Na2B4O7(H2O)10 (at 589 nm, tincal (borax), mean index) by measurement -> refractive index 1.5